## SnTe (p-type, average over self-doped and Ag-doped samples, calorimetric)
Experimental results
Debye temperature: 147 K

## RbI (effective value at T near half the Debye temperature, calorimetric)
Experimental results
Debye temperature: 115 K

## Ti2AlC (211 MAX phase, elastic)
Experimental results
Debye temperature: 741 K

## Al (high-temperature harmonic value, from entropy corrected to fixed volume, calorimetric)
Experimental results
Debye temperature: 408 K

## N2O (solid, from low-temperature heat capacity, calorimetric)
Experimental results
Debye temperature: 127 K

## ZnS (β (cubic))
Experimental results
Debye temperature: 340 K

## La1.85Sr0.15CuO4 (nominal oxygen content, calorimetric)
Experimental results
Debye temperature: 430 K

## Al (fitted to heat capacity near half the Dulong-Petit value, calorimetric)
Experimental results
Debye temperature: 394 K

## AlN (hexagonal)
Experimental results
Debye temperature: 950 K

## Ga2O3 (C2/m)
Experimental results
Debye temperature: 738 K

## Ge (elastic-limit (low-temperature) value, semiconducting phase)
Experimental results
Debye temperature: 378 K

## Cs8Na16Ge136 (type-II clathrate, diffraction)
Experimental results
Debye temperature: 230 K

## TlV6S8 (P63, polycrystal, Nb3Te4 type, approximate, from narrow normal-state fit range, calorimetric)
Experimental results
Debye temperature: 90 K

## MnS (Fm-3m, NaCl type, elastic)
Experimental results
Debye temperature: 419 K

## In (fitted to room-temperature data, calorimetric, 298 K)
Experimental results
Debye temperature: 129 K

## Ti
Experimental results
Debye temperature: 430 K

## Mg1.8Fe0.2SiO4 (Pnma, olivine, elastic, 300 K)
Experimental results
Debye temperature: 731 K

## Ag (fitted to room-temperature data, calorimetric, 298 K)
Experimental results
Debye temperature: 215 K

## Ni (calorimetric)
Experimental results
Debye temperature: 413 K

## Nd3Ga5O12 (Ia-3d, garnet, from room-temperature elastic constants, elastic, 293 K)
Experimental results
Debye temperature: 512 K

## GaP (high-temperature limit, calorimetric)
Experimental results
Debye temperature: 560 K

## Zn
Experimental results
Debye temperature: 230 K

## Re (fitted from about one third of Debye temperature up to it, resistivity)
Experimental results
Debye temperature: 294 K

## Nd (hexagonal)
Experimental results
Debye temperature: 148 K